Laboratory data

Cr (bcc) | lab-measured | Young's modulus 295 GPa
Fe (polycrystal, bcc, approximate, isotropic average) | lab-measured | Young's modulus 210 GPa
Cd (P63/mmc, hcp, in the basal plane) | lab-measured | Young's modulus 81 GPa
Ni31Si12 (film, average for polycrystalline thin film) | lab-measured | Young's modulus 177 GPa
Si3N4 (hexagonal, whisker) | lab-measured | Young's modulus 380 GPa
Ni (polycrystal, commercially pure nickel, grade Ni200, 773 K) | lab-measured | Young's modulus 177 GPa
SiO2 (amorphous, silica glass, 298 K) | lab-measured | Young's modulus 72.4 GPa
Si (nanowire about 20 nm, stated equal to bulk, along [110]) | lab-measured | Young's modulus 169 GPa
Ti (80 K) | lab-measured | Young's modulus 129.4 GPa
Ti (wire, along its axis) | lab-measured | Young's modulus 115 GPa
SiO2 (amorphous, quartz glass) | lab-measured | Young's modulus 73 GPa
Au (approximate value) | lab-measured | Young's modulus 79 GPa
ZnS (Kodak Irtran 2) | lab-measured | Young's modulus 96 GPa
Cu (maximum over crystal directions) | lab-measured | Young's modulus 191 GPa
Al3O3N (Fd-3m, spinel, 298 K) | lab-measured | Young's modulus 330 GPa
SiO2 (amorphous, silica glass of optical fibre) | lab-measured | Young's modulus 72.9 GPa
SiC (ceramic, typical value, 298 K) | lab-measured | Young's modulus 350 GPa
ZrO2 (polycrystal, monoclinic, 298 K) | lab-measured | Young's modulus 244 GPa
SiC (ceramic, α, sintered, secant modulus, not corrected for porosity, 298 K) | lab-measured | Young's modulus 417 GPa
BeAl2O4 (alexandrite) | lab-measured | Young's modulus 451 GPa
W (polycrystal, bcc, ultrafine-grained, from bulk, high-pressure torsion at 400 C) | lab-measured | Young's modulus 402 GPa
Zr (P63/mmc, polycrystal, hcp, 298 K) | lab-measured | Young's modulus 97.1 GPa
SiC (CVD, 1210 K) | lab-measured | Young's modulus 370 GPa
Ti0.5Nb0.5 (polycrystal, β, annealed 800 °C, water quenched) | lab-measured | Young's modulus 85 GPa
Nb (Im-3m, polycrystal, bcc, machined rod, 0.35 wt% Ta, 773 K) | lab-measured | Young's modulus 97.9 GPa
Si3N4 (ceramic, hot-isostatic pressed, commercial grade) | lab-measured | Young's modulus 315 GPa
Si3N4 (whisker, representative value) | lab-measured | Young's modulus 310 GPa
Ag | lab-measured | Young's modulus 81 GPa
Pt | lab-measured | Young's modulus 172.4 GPa
Fe (α, bcc, maximum over crystal directions) | lab-measured | Young's modulus 293 GPa
Fe (along [111]) | lab-measured | Young's modulus 270 GPa
Ti (P63/mmc, α) | lab-measured | Young's modulus 107.87 GPa